Laboratory data

formula, source, monoclinic angle β [°]
As2Te3 (monoclinic), measured, 95